Reported measurements

formula, source, electron mobility [cm²/(V s)]
Cu (drift), experimental, 35
"Ge0.07GaN (P63mc, film, 5.5e+19 carriers per cm³, wurtzite, n-type, polycrystalline, sputtered at 150 W, nominal composition, Hall)", experimental, 4
"Cd0.19Hg0.81Te (film, 5e+16 carriers per cm³, n-type, as-grown by MBE at 110 C, twinned, Hall, 300 K)", experimental, 1500
"In0.53Ga0.47As (film, routine MBE layer on InP, n = 5e15 cm-3 at 300 K, 77 K)", experimental, 45000
"Pb0.82Sn0.18Te (film, 5.1e+16 carriers per cm³, n-type, on mica, Cd-diffused, Hall, 77 K)", experimental, 16200
"SiC (P63mc, 4H)", experimental, 1180
"InGaZnO4 (amorphous, film, high-quality film, as deposited, 3-5e19 carriers per cm3, Hall)", experimental, 15
"GaAs (undoped semi-insulating, approximate value, 298 K)", experimental, 6500